{"formula": "Pb2Sr2Pr0.5Ca0.5Cu3O8", "source": "lab-measured", "superconducting temperature [K]": 60}
{"formula": "Bi2Sr2Ca2Cu3O10 (zero-resistance value)", "source": "lab-measured", "superconducting temperature [K]": 110}
{"formula": "Bi2Sr2CaCu2O8 (zero applied field)", "source": "lab-measured", "superconducting temperature [K]": 85}
{"formula": "NbN0.9O0.1 (Fm-3m, powder, δ, B1 (NaCl), approximate, partly transformed powder)", "source": "lab-measured", "superconducting temperature [K]": 14}
{"formula": "Bi0.26Tl0.74", "source": "lab-measured", "superconducting temperature [K]": 4.2}
{"formula": "SrTiO3 (sample-dependent)", "source": "lab-measured", "superconducting temperature [K]": 0.43}
{"formula": "V0.26Zr0.74", "source": "lab-measured", "superconducting temperature [K]": 5.9}
{"formula": "YBa2Cu3O7 (ceramic, approximate; oxygen content 7-x)", "source": "lab-measured", "superconducting temperature [K]": 93}
{"formula": "RbBi2 (Fd-3m, MgCu2 type)", "source": "lab-measured", "superconducting temperature [K]": 4.2}
{"formula": "Nb0.993O0.007 (oxygen dissolved in Nb wire)", "source": "lab-measured", "superconducting temperature [K]": 8.8}
{"formula": "V3Ge (Pm-3n, A15, approximate)", "source": "lab-measured", "superconducting temperature [K]": 6}
{"formula": "Sr2CuO2(CO3)0.85(BO3)0.15 (tetragonal, onset, approximate, nominal composition, sol-gel ambient-pressure synthesis)", "source": "lab-measured", "superconducting temperature [K]": 25}
{"formula": "URu2Si2 (body-centred tetragonal)", "source": "lab-measured", "superconducting temperature [K]": 1.2}
{"formula": "Nd1.85Ce0.15CuO3.98 (approximate, maximum at optimal electron doping)", "source": "lab-measured", "superconducting temperature [K]": 25}
{"formula": "V3Ga (Pm-3n, Cr3Si type, about 0.1 wt.% total interstitial impurities)", "source": "lab-measured", "superconducting temperature [K]": 16}
{"formula": "Nb6Sn5", "source": "lab-measured", "superconducting temperature [K]": 2.1}
{"formula": "B4NdRh4 (B4CeCo4 type)", "source": "lab-measured", "superconducting temperature [K]": 5.3}
{"formula": "LaOs2 (Laves)", "source": "lab-measured", "superconducting temperature [K]": 8.9}
{"formula": "V3Ga (Pm-3n, Cr3Si type, with 0.154 wt.% dissolved N)", "source": "lab-measured", "superconducting temperature [K]": 15}
{"formula": "Rb3C60 (fcc)", "source": "lab-measured", "superconducting temperature [K]": 30}
{"formula": "InTe (Fm-3m, NaCl type, metastable, retained from high pressure, approximate)", "source": "lab-measured", "superconducting temperature [K]": 3.5}
{"formula": "Ba0.93La0.07Fe2As2 (122-type)", "source": "lab-measured", "superconducting temperature [K]": 22}
{"formula": "Nb0.3Mo0.7 (bcc)", "source": "lab-measured", "superconducting temperature [K]": 0.016}
{"formula": "Mo0.09Ti0.91 (Im-3m, bcc, metastable)", "source": "lab-measured", "superconducting temperature [K]": 3.1}